Reported measurements

According to lab measurements, Si (0 K value from fit of gap against temperature, 0 K) has a band gap of 1.2 eV.
In the laboratory, InSb (F-43m, zincblende, direct, 4.2 K) shows a band gap of 0.2 eV.
In the laboratory, Cs4CuSb2Cl12 (layered vacancy-ordered perovskite) shows a band gap of 1.0 eV.
According to lab measurements, GaP has a band gap of 2.2 eV.
According to lab measurements, GaAs (direct, high-resistivity, exciton-corrected, optical absorption, 77 K) has a band gap of 1.5 eV.
According to lab measurements, Ag2BaSiS4 (tetragonal) has a band gap of 2.2 eV.
In the laboratory, NaBr (approximate value) shows a band gap of 7.5 eV.
In the laboratory, Si (Fd-3m, diamond, indirect, extrapolated to 0 K, 0 K) shows a band gap of 1.2 eV.
In the laboratory, InP (F-43m, zincblende) shows a band gap of 1.4 eV.
In the laboratory, InP (cubic, -43m) shows a band gap of 1.4 eV.
According to lab measurements, SiC has a band gap of 3.3 eV.
According to lab measurements, SiC (R3m, 15R, 4.2 K) has a band gap of 3.0 eV.
In the laboratory, Cu19In29Se52 (film, In-rich CuInSe2 film, Cu:In:Se = 19:29:52) shows a band gap of 1.1 eV.
According to lab measurements, Se (P3121, grey, hexagonal, 300 K) has a band gap of 1.8 eV.
In the laboratory, MnTe (F-43m, film, zincblende, s-p band gap, at low temperature, optical measurements) shows a band gap of 3.2 eV.
According to lab measurements, InSb (F-43m, zincblende, 0 K) has a band gap of 0.2 eV.